| formula | refractive index, measured |
|---|---|
| Ti3O5 (at 589 nm, anosovite, greatest principal value) | 2.3 |
| FeWO4 (P2/c, at 589 nm, ferberite, least principal value) | 2.3 |
| FeTa2O6 (at 671 nm, tapiolite, natural mineral, Li light, along c) | 2.4 |
| ZrSiO4 (at 589 nm, zircon, natural, Miask, along c) | 2 |
| Mg6Fe2(CO3)(OH)16(H2O)4 (P63/mmc, at 589 nm, pyroaurite-2H, in the basal plane) | 1.6 |
| PbF2 (film, at 5000 nm) | 1.7 |
| Al2SiO5 (Pnma, at 589 nm, sillimanite, 0.021 Fe per formula unit, least principal value) | 1.7 |
| BaV2O2(PO4)2(H2O)4 (at 589 nm, least principal value) | 1.7 |
| BeMg(AlO2)4 (at 589 nm, least principal value) | 1.7 |
| Ca(IO3)2 (at 589 nm, lautarite, middle principal value) | 1.8 |
| GaN (hexagonal, at the band-gap photon energy) | 2.7 |
| BaTiO3 (perovskite, visible light) | 2.4 |
| Mn(OH)2 (P-3m1, pyrochroite, red light, mineral, in the basal plane) | 1.7 |
| NiTh(NO3)6(H2O)8 (at 589 nm, middle principal value) | 1.5 |
| C (amorphous, film, at 280 nm, unhydrogenated, ion beam sputtered) | 2.4 |
| Y3Al5O12 (at 500 nm, garnet) | 1.8 |
| PbO(UO3)(SiO2)(H2O) (at 589 nm, kasolite, least principal value) | 1.9 |
| NaNO2 (at 589 nm, middle principal value) | 1.4 |
| Na2HPO4(H2O)7 (at 671 nm, greatest principal value) | 1.4 |
| CaMg0.1Fe0.9Si2O6 (C2/c, at 589 nm, hedenbergite, minor Al2O3, Fe2O3 and excess MgSiO3/FeSiO3 neglected in composition; averaged over similar samples, middle principal value) | 1.7 |
| Li2Si2O5 (at 589 nm, middle principal value) | 1.6 |
| Sb3Al5O14(OH)2 (at 589 nm, bahianite, least principal value) | 1.8 |
| CsClO4 (Pnma, at 589 nm, H0_2, middle principal value) | 1.5 |
| BN (film, at 541 nm, glassy film from B2H6 and NH3 in H2, deposited at 800 C) | 1.8 |
| CoSeO4(H2O)6 (at 589 nm, greatest principal value, 298 K) | 1.5 |
| Cr (at 633 nm) | 3.1 |
| K2CuCl4(H2O)2 (at 486 nm, in the basal plane) | 1.7 |
| Mn9Al2Si8O24(OH)8 (P-1, at 589 nm, akatoreite, greatest principal value) | 1.7 |
| Hg4(SO4)N2 (F-43m, at 589 nm, gianellaite) | 2.1 |
| Ti (at 1060 nm, 298 K) | 3.8 |
| Tl2Fe(SeO4)2(H2O)6 (at 589 nm, middle principal value) | 1.7 |
| Ca8H2(PO4)6(H2O)5 (at 589 nm, octacalcium phosphate, triclinic, greatest principal value) | 1.6 |